Experiment gives (Ca0.9Sr0.1)3Co4O9 (ceramic, tracer D*, oxygen nonstoichiometric (O9+delta), for O, 877 K) a diffusion coefficient of 1.1e-10 cm²/s.
Experiments find that InP (film, delta-doped layers, annealed during growth, for Si, 873 K) has a diffusion coefficient of 1.4e-14 cm²/s.